Reported measurements

Experiments find that TiO2 (P42/mnm, rutile, four basal-plane oxygens, for Ti-O) has a bond length of 1.94 Å.